Values from experiment

In the laboratory, Cs2OsCl6 (for Os, 298 K) shows an effective paramagnetic moment of 1.66 μB.

According to lab measurements, VOCl2 (temperature-dependent moment, for V, 296 K) has an effective paramagnetic moment of 1.4 μB.

According to lab measurements, NiS (for Ni) has an effective paramagnetic moment of 2.66 μB.

According to lab measurements, TbCu4Al (P6/mmm, CaCu5 type, for Tb) has an effective paramagnetic moment of 9.03 μB.

In the laboratory, Au0.9909Fe0.0091 (quenched, fit just above T0, enhanced by superparamagnetic clustering, for Fe) shows an effective paramagnetic moment of 3.4 μB.

According to lab measurements, La0.9Ca0.1MnO3 (Curie-Weiss fit at 1610 Oe, for Mn) has an effective paramagnetic moment of 4.94 μB.

In the laboratory, GdAu2Si2 (for Gd) shows an effective paramagnetic moment of 7.96 μB.

According to lab measurements, EuFe2P2 (for Eu) has an effective paramagnetic moment of 7.74 μB.

According to lab measurements, Ho2(SO4)3 (for Ho, 293 to 673 K) has an effective paramagnetic moment of 10.6 μB.

According to lab measurements, LaFe4Sb12 (Im-3, filled skutterudite, per Fe site, from high-temperature susceptibility, for Fe) has an effective paramagnetic moment of 0.59 μB.

In the laboratory, Mg0.3Mn0.7WO4 (for Mn) shows an effective paramagnetic moment of 5.95 μB.

According to lab measurements, FeSO4(H2O)7 (from Curie constant, for Fe) has an effective paramagnetic moment of 5.3 μB.